In the laboratory, Al (Fm-3m, fcc) shows a melting point of 932 K.

In the laboratory, ErCl3 (γ) shows a melting point of 1050 K.

According to lab measurements, InP (approximate) has a melting point of 1340 K.

According to lab measurements, SiO2 (β-tridymite) has a melting point of 1950 K.

In the laboratory, Ru shows a melting point of 2570 K.

According to lab measurements, CsCl has a melting point of 919 K.

According to lab measurements, Na5P3O10 has a melting point of 924 K.

According to lab measurements, LiInSe2 (Pna21, orthorhombic) has a melting point of 1190 K.

According to lab measurements, WC (approximate) has a melting point of 3040 K.

According to lab measurements, TiN (Fm-3m, B1, composition about TiN0.97) has a melting point of 3220 K.

In the laboratory, H2SO4(H2O)3 shows a melting point of 237 K.

In the laboratory, Sb (rhombohedral) shows a melting point of 904 K.